Values from experiment

| composition | density [g/cm³], lab-measured |
|---|---|
| Al(OH)3 (hydrargillite) | 2.4 |
| PdCl2 (291 K) | 4.1 |
| ZnS (P63mc, wurtzite) | 4 |
| Na (bcc, 293 K) | 0.97 |